Values from experiment

composition, source, shear modulus [GPa]
"Ti (polycrystal, 298 K)", measured, 44.8
"FeS2 (pyrite, isotropic polycrystalline average)", measured, 132.5
"Er (isotropic aggregate, extrapolated to 0 K, averaged literature data, 0 K)", measured, 31.19
Cu (along [100]), measured, 75.4
"Mo0.682Re0.318 (polycrystal, bcc, vacuum melted, 293 K)", measured, 137
"Ta (averaged experimental value referred to 0 K, 0 K)", measured, 69.04
"NaCl (Fm-3m, halite)", measured, 15.3
"NaCl (Fm-3m, polycrystal, NaCl structure, Voigt-Reuss-Hill average of single-crystal constants, 298 K)", measured, 14.65
"Fe (isotropic aggregate, 293 K)", measured, 81.4
"Ru (P63/mmc, hcp)", measured, 172.6
"TiB2 (ceramic, extrapolated to zero porosity)", measured, 259
SrTiO3, measured, 115
"Li (low reliability, 83 K)", measured, 4.2
Sb, measured, 20.7
Te (P3121), measured, 16
"NaCl (Fm-3m, halite)", measured, 14.9
CaWO4, measured, 37
Cd, measured, 25.1
"Mg2SiO4 (β, 300 K)", measured, 114
"Al0.95Mg0.05 (polycrystal, Al-4.5 mass% Mg alloy plate, 303 K)", measured, 26.36
"Si (Fd-3m, diamond, isotropic polycrystal average)", measured, 70.8
"Au (polycrystal, averaged literature data, extrapolated to 0 K with empirical linear temperature law, 0 K)", measured, 30.3
Be (hcp), measured, 160
"NaI (Fm-3m, rock salt, Hill average of single-crystal constants, 298 K)", measured, 8.56
"TiO2 (ceramic, typical, dense ceramic)", measured, 110
"Mg1.8Fe0.2SiO4 (Fd-3m, ringwoodite, hydrous, about 1 wt% H2O; VRH average, finite strain fit, 298 K)", measured, 103.1
"KPb2Cl5 (P21/c, G66, approximate)", measured, 14.3
B4C (300 K), measured, 186
"Au (Fm-3m, fcc)", measured, 29
"Ni (Fm-3m, fcc)", measured, 70
Ni76P24 (amorphous), measured, 35
Th (α (fcc)), measured, 31.6